Values from experiment

Experiment gives Dy (4d, for Dy) a core-level binding energy of 153.6 eV. Experiment gives MoO3 (1s, referenced to adventitious C 1s at 284.9 eV, for O) a core-level binding energy of 530.4 eV. Experiment gives Ba (3d5/2, for Ba) a core-level binding energy of 780.6 eV. Experiment gives Na2PdCl4 (Pd 3d5/2, referenced to Pd metal at 335.5 eV, for Pd) a core-level binding energy of 337.9 eV. Experiments find that Mn (3s, for Mn) has a core-level binding energy of 82.3 eV. Experiment gives LaCoO3 (powder, perovskite, 2p3/2, for Co) a core-level binding energy of 779.3 eV. Experiments find that Te (3d5/2, for Te) has a core-level binding energy of 572 eV. Experiment gives GaF3(H2O)3 (F 1s, for F) a core-level binding energy of 685.4 eV.